Bandgap
- mercuric chloride: 4.4 eV
- Cu2HgGeS4: 1.6 eV